Laboratory data

| formula | unit cell, measured |
|---|---|
| Ca2FeAl2BSi4O15(OH) (ferroaxinite) | a = 7.14 Å, b = 9.19 Å, c = 8.95 Å |
| CaAl2 (Fd-3m, Cu2Mg type) | a = 8.04 Å |
| PtSb2 (cP12) | a = 6.44 Å |
| In2Mo15Se19 (R-3c, In2Mo15Se19 type) | a = 9.69 Å, c = 58.1 Å |
| K2Al4(Si3Al)2O20(OH)4 (muscovite 2M1) | a = 5.19 Å, b = 9 Å, c = 20.1 Å |
| TbCo3H1.57 (R-3m, powder, PuNi3 type) | a = 5 Å, c = 26.94 Å |
| Sr2IrO4 (I4/mmm, K2MgF4 type) | a = 3.89 Å, c = 12.92 Å |
| KAlSi2O6 (leucite, tetragonal, form stable below 625 C) | a = 13 Å, c = 13.8 Å |
| SmRhPb (P-62m, powder, ZrNiAl type) | a = 7.7 Å, c = 3.88 Å |
| FeSb (hexagonal) | a = 4.07 Å, c = 5.14 Å |
| K3Al5(PO3(OH))6(PO4)2(H2O)18 (R-3c, taranakite) | a = 8.7 Å, c = 95.05 Å |
| MgAl2O4 (Fd-3m, spinel, inversion 0.00) | a = 8.08 Å |
| Y2Cl3 (Gd2Cl3 type) | a = 15.14 Å, b = 3.83 Å, c = 10.08 Å |
| Fe6(OH)12SO4 (green rust GR2) | a = 5.52 Å, c = 11.01 Å |
| LaFe7Al6 (Fm-3c, NaZn13 type, approximate composition, end of homogeneity range) | a = 11.83 Å |
| Tl2SnSe3 (orthorhombic) | a = 8.05 Å, b = 8.17 Å, c = 21.24 Å |